Values from experiment

## NaAlSi3O8 (high albite)
Measured results
unit cell: a = 8.149 Å, b = 12.88 Å, c = 7.106 Å

## K3Bi (Fm-3m, BiF3 type, high-temperature phase, above 673 K)
Measured results
unit cell: a = 8.805 Å

## Se (γ, monoclinic)
Measured results
unit cell: a = 15.018 Å, b = 14.713 Å, c = 8.789 Å

## Bi7Te3 (R-3m, hedleyite)
Measured results
unit cell: c = 118.8 Å

## LaFeO3 (powder, orthorhombic perovskite)
Measured results
unit cell: b = 7.855 Å

## DyMnO3 (orthorhombic)
Measured results
unit cell: b = 5.795 Å

## CaYb2S4 (orthorhombic)
Measured results
unit cell: a = 12.82 Å, b = 12.95 Å, c = 3.83 Å

## K2Cr2O7 (β, monoclinic)
Measured results
unit cell: a = 7.47 Å, b = 7.35 Å, c = 12.97 Å